| compound | zone-centre LO phonon [meV], lab-measured |
|---|---|
| Ga0.7In0.3As (film, InAs-like mode, 300 K) | 29 |
| CdS (approximate value) | 38 |